Experiments find that Sm2BaZnO5 (ceramic, at microwave frequency) has a static permittivity of 19.5.
Experiment gives GaAs (F-43m, zincblende, clamped) a static permittivity of 12.91.
Experiments find that LiNbO3 (clamped, congruent, 1 mol% ZrO2, along a, 298 K) has a static permittivity of 62.
Experiments find that Ba3La3Ti4NbO18 (ceramic, at microwave frequencies) has a static permittivity of 47.4.
Experiment gives Ba2Sr3Ta4O15 (ceramic, at 5 GHz) a static permittivity of 33.7.
Experiment gives SiO2 (amorphous, fused quartz, at 3 GHz, 298 K) a static permittivity of 3.78.
Experiment gives BaLa4Ti4O15 (ceramic, at microwave frequencies) a static permittivity of 46.
Experiments find that Ba0.92Ca0.08TiO3 (ceramic, poled, K3 along poling axis, along c, 298 K) has a static permittivity of 1200.
Experiment gives LiNbO3 (R3c, constant stress, along a) a static permittivity of 85.
Experiments find that Pb(Ti0.46Zr0.54)O3 (ceramic, perovskite, rhombohedral, free (constant stress), poled, along perpendicular to poling) has a static permittivity of 990.
Experiments find that NH4I (NaCl structure) has a static permittivity of 9.8.
Experiment gives PbMoO4 (wulfenite, mineral, radio to microwave frequency, along c) a static permittivity of 40.
Experiments find that BaTiO3 (perovskite, along c, 298 K) has a static permittivity of 83.
Experiment gives CaF2 (Fm-3m, fluorite, 293 K) a static permittivity of 6.7.
Experiments find that Ba(Zr0.05Zn0.32Ta0.63)O3 (ceramic, microwave frequency) has a static permittivity of 30.
Experiments find that CaF2 (fluorite) has a static permittivity of 6.82.
Experiment gives BaTiO3 (approximate, along a, 298 K) a static permittivity of 5000.
Experiments find that CaSO4(H2O)2 (gypsum, (010) cleavage plate, along b) has a static permittivity of 6.33.
Experiment gives SiO2 (amorphous, fused quartz, at 1 kHz) a static permittivity of 3.78.
Experiments find that Ba4LaTiNb3O15 (ceramic, microwave frequency) has a static permittivity of 52.
Experiments find that La0.57Ca0.43(Ca0.11Mg0.18Ti0.71)O3 (ceramic, at 3.5 GHz) has a static permittivity of 43.
Experiments find that Li2B4O7 (constant stress, along c) has a static permittivity of 10.1.
Experiments find that GaAs (at 1 GHz) has a static permittivity of 12.85.
Experiment gives SiO2 (quartz, in the basal plane) a static permittivity of 4.49.